Measured properties

GaAs (2 K) by measurement -> elastic constant C11 121.1 GPa
CaMoO4 by measurement -> elastic constant C11 145 GPa
RbCl (Fm-3m, NaCl type, adiabatic, 298 K) by measurement -> elastic constant C11 36.589 GPa
KCl0.618Br0.382 (298 K) by measurement -> elastic constant C11 37.64 GPa
Fe (bcc) by measurement -> elastic constant C11 229 GPa
Li (Im-3m, bcc, adiabatic, 195 K) by measurement -> elastic constant C11 13.4 GPa
FeS2 (Pa-3, pyrite, 298 K) by measurement -> elastic constant C11 361 GPa
NaCl (Fm-3m, rocksalt, adiabatic, 270 K) by measurement -> elastic constant C11 50.6 GPa
BeO (hexagonal) by measurement -> elastic constant C11 460.6 GPa
Zn (298 K) by measurement -> elastic constant C11 161 GPa
V3Ge by measurement -> elastic constant C11 297 GPa
MgF2 (at 273 or 293 K) by measurement -> elastic constant C11 140 GPa
MgAl2O4 (Fd-3m, spinel, 298 K) by measurement -> elastic constant C11 298.57 GPa
MgO by measurement -> elastic constant C11 297.4 GPa
Mo (bcc) by measurement -> elastic constant C11 465 GPa
CaF2 (Fm-3m, fluorite, 298 K) by measurement -> elastic constant C11 165 GPa
RbBr (Fm-3m, NaCl structure, adiabatic, 298 K) by measurement -> elastic constant C11 31.57 GPa
UO2 (298 K) by measurement -> elastic constant C11 389.3 GPa
Au (298 K) by measurement -> elastic constant C11 191 GPa
GaAs (300 K) by measurement -> elastic constant C11 119 GPa
Zn (hexagonal) by measurement -> elastic constant C11 163 GPa
RbBr (Fm-3m, rock-salt) by measurement -> elastic constant C11 31 GPa
LiF (300 K) by measurement -> elastic constant C11 111.2 GPa
MgAl2O4 (spinel, 800 K) by measurement -> elastic constant C11 273.3 GPa
FeS2 (pyrite) by measurement -> elastic constant C11 360.9 GPa
Bi12GeO20 (cubic) by measurement -> elastic constant C11 128 GPa
Al4SiO8 (mullite, 298 K) by measurement -> elastic constant C11 291.3 GPa
LiNbO3 (constant electric field) by measurement -> elastic constant C11 203 GPa
AlSb (cubic, 300 K) by measurement -> elastic constant C11 89.39 GPa
MgSiO3 (perovskite, 295 K) by measurement -> elastic constant C11 520 GPa
Er (P63/mmc, hcp, 300 K) by measurement -> elastic constant C11 83.67 GPa
PbS (cubic, 298 K) by measurement -> elastic constant C11 126 GPa